Task: give the experimental result for Cs2KTiF6 (Fm-3m, cubic elpasolite, Curie-Weiss range 75-298 K, for Ti).
Answer: effective paramagnetic moment 1.8 μB